Reported measurements

When LiCoO2 (film, Li2O sputter-deposited on LiCoO2, with Li2O) is measured, the size of the valence band offset is 1.4 eV. Researchers measured Ga0.47In0.53As (with InP) and found that its size of the valence band offset is 0.39 eV. When GaN (listed as GaN/InN, c-sapphire substrate, with InN) is measured, the size of the valence band offset is 0.59 eV. Researchers measured (Al0.14Ga0.86)2O3 (β, sputtered Al2O3, type II, with Al2O3, Al2O3's edge is higher) and found that its size of the valence band offset is 0.85 eV. Researchers measured ZrO2 (film, ultrathin interfacial GeOx or Zr-O-Ge bonding, with Ge, Ge's edge is higher) and found that its size of the valence band offset is 3.22 eV. Researchers measured CdS ((10-10) face, no intralayer, Ge overlayer on CdS, with Ge, Ge's edge is higher) and found that its size of the valence band offset is 1.75 eV. Researchers measured Si (with HfO2) and found that its size of the valence band offset is 2.9 eV. Researchers measured ZrO2 (film, with Si, Si's edge is higher) and found that its size of the valence band offset is 2.95 eV.